Measured properties

TiB2 (298 K) | measured | standard entropy 28 J/(mol K)
Li (298 K) | measured | standard entropy 28 J/(mol K)
Sb (rhombohedral, 298 K) | measured | standard entropy 46 J/(mol K)
UO3 (monoclinic, 298 K) | measured | standard entropy 96 J/(mol K)